Q: What activation energy of diffusion has been measured for Fe0.7Ni0.3 (Fm-3m, gamma, chemical interdiffusion, for Ni, 1273 to 1563 K)?
A: 75.9 kcal/mol.